Values from experiment

Fe (Im-3m, α, δ, for N, 1023 to 1743 K) | lab-measured | activation energy of diffusion 18.9 kcal/mol
Au0.95Pt0.05 (intrinsic diffusion in a concentration gradient, for Pt, 1198 to 1328 K) | lab-measured | activation energy of diffusion 54 kcal/mol
Fe0.8Co0.2 (polycrystal, for Co, 1233 to 1493 K) | lab-measured | activation energy of diffusion 62.5 kcal/mol
Fe0.2Ni0.8 (polycrystal, for Ni, 1286 to 1508 K) | lab-measured | activation energy of diffusion 68.4 kcal/mol